Experimental results

[measured] EuO (0 K): saturation magnetisation = 2.362 T
[measured] Y2Fe14B (300 K): saturation magnetisation = 1.41 T